Values from experiment

- FeAsS (arsenopyrite (E0_7)): unit cell (measured) a = 9.6 Å, b = 5.7 Å, c = 6.4 Å
- InLiTe2 (I-42d, chalcopyrite): unit cell (measured) a = 6.398 Å, c = 12.46 Å
- CaB2H2: unit cell (measured) a = 12.81 Å, b = 4.082 Å, c = 3.903 Å
- ThS2 (powder, PbCl2 type): unit cell (measured) a = 4.283 Å
- Ni49.0Mn30.9Ga20.1 (NM martensite): unit cell (measured) a = 5.47 Å, c = 6.61 Å
- BaZrO3 (cubic perovskite): unit cell (measured) a = 4.2 Å
- Po (simple cubic, room-temperature form): unit cell (measured) a = 3.35 Å
- Pb2P2O7 (high-temperature form): unit cell (measured) a = 12.852 Å, b = 7.076 Å, c = 7.096 Å
- GaPO4 (P3121, α-quartz structure, 173 K): unit cell (measured) a = 4.874 Å, c = 11.033 Å
- LaMn4.8Ni6.2 (Ce(Mn0.55Ni0.45)11 type, approximate composition, Mn-poor limit): unit cell (measured) a = 8.356 Å, c = 4.918 Å
- Ca4Bi6O13 (powder): unit cell (measured) a = 5.931 Å, b = 17.351 Å, c = 7.219 Å
- CdBr2 (R-3m, trigonal): unit cell (measured) a = 3.965 Å, c = 18.7 Å
- PuCo2 (Fd-3m, Cu2Mg type, Pu-rich limit): unit cell (measured) a = 7.081 Å
- CeMg (Pm-3m, CsCl type, 298 K): unit cell (measured) a = 3.899 Å
- La0.67Ca0.33MnO3 (film, pseudocubic, 880 A epitaxial film on (001) perovskite substrate): unit cell (measured) a = 3.848 Å
- RuB (P-6m2, WC type): unit cell (measured) a = 2.852 Å, c = 2.855 Å